Ge10Lu5Rh4 (Sc5Co4Si10 type) by measurement -> superconducting temperature 2.79 K